In the laboratory, NaCl (for Na) shows a vacancy migration energy of 74 kJ/mol. According to lab measurements, CoO (from tracer diffusion data combined with a defect-concentration model, for Co, 1273 to 1673 K) has a vacancy migration energy of 147 kJ/mol.